Values from experiment

compound	density (experimental) [g/cm³]
GeV4S8 (orthorhombic, cell with doubled b axis, 4 K)	3.953
(NH4)2HAsO4 (298 K)	1.989
NaMnMgSnBe2(OH)(SiO4)3 (Imma, sverigeite, calculated from X-ray cell)	3.61
N2 (hexagonal, 40 K)	0.987
Hg (solid, 200 K)	14
Co (specific gravity relative to water)	8.9
Co2TiSn (Fm-3m, AlCu2Mn type, X-ray density)	8.49
BeSO4 (printed as specific gravity)	2.43